Measured properties

formula	standard entropy (measured) [J/(mol K)]
NiS (millerite, 298.15 K)	53
Tb (298 K)	73.2
CdSO4(H2O) (monoclinic, 298 K)	154
Hg2Br2 (298 K)	224